Measured properties

YBa2Cu3O6.93 (123, optimal oxygen content) by measurement -> superconducting temperature 92 K
Th (fcc) by measurement -> superconducting temperature 1.32 K
Nb2SnTa0.5V0.5 by measurement -> superconducting temperature 12.2 K
Ir3Th7 (D10_2) by measurement -> superconducting temperature 1.52 K
Mo by measurement -> superconducting temperature 0.916 K
Cr3Ru (Pm-3n, Cr3Si type, cast) by measurement -> superconducting temperature 2.15 K
Bi2Sr2CaCu2O8 (BSCCO-2212, zero field) by measurement -> superconducting temperature 92 K
Cr3Ru (Pm-3n, A15) by measurement -> superconducting temperature 3.4 K
GaSr2Ca2Cu3O9 (Ga-1223) by measurement -> superconducting temperature 70 K
PtV2.5 (A15) by measurement -> superconducting temperature 1.36 K
MoC (maximum reported value) by measurement -> superconducting temperature 9.26 K
HgBa2CaCu2O6 (Hg-1212, bulk sample, oxygen content near optimum) by measurement -> superconducting temperature 125 K